Measured properties

formula	second-harmonic coefficient (experimental) [pm/V]
Ag3AsS3 (at 10600 nm, proustite, d15)	11.3
LiNbO3 (at 1064 nm, d33, congruent composition)	25.2
LiNbO3 (at 1064 nm, d33, relative to quartz d11 = 0.3 pm/V)	25.2
LiNbO3 (R3c, d22, congruent composition)	2.1